By experiment, one obtains for TiS2 (293 K) a density of 3.2 g/cm³.
Measurements on TiTe2 (hexagonal) yield a density of 6.3 g/cm³.
Measurements on AlAsO4 (trigonal (alarsite)) yield a density of 3.3 g/cm³.
Measurements on CaSiO3 (P21/c, wollastonite 2M) yield a density of 3 g/cm³.
By experiment, one obtains for HgO (montroydite, given as specific gravity) a density of 11 g/cm³.
By experiment, one obtains for Sc2Si2O7 (thortveitite) a density of 3.3 g/cm³.
By experiment, one obtains for Au (compressed, 293 K) a density of 19 g/cm³.
By experiment, one obtains for Na2HPO4(H2O)12 (printed as relative density) a density of 1.5 g/cm³.
Measurements on KAlSi3O8 (monoclinic K-feldspar) yield a density of 2.6 g/cm³.
By experiment, one obtains for GaAs (zinc blende) a density of 5.2 g/cm³.
Measurements on Sb (given as specific gravity, 293 K) yield a density of 6.7 g/cm³.
Measurements on Pt0.936Rh0.064 (polycrystal, annealed, composition converted from wt%) yield a density of 21 g/cm³.
By experiment, one obtains for S (orthorhombic) a density of 2.1 g/cm³.
Measurements on PbAl3(PO4)2(OH)5(H2O) (R-3m, plumbogummite) yield a density of 4 g/cm³.
Measurements on Al2O3 (sapphire) yield a density of 3.9 g/cm³.
Measurements on (NH4)5Ga4SbS10 (cubic, calculated from X-ray cell) yield a density of 2.5 g/cm³.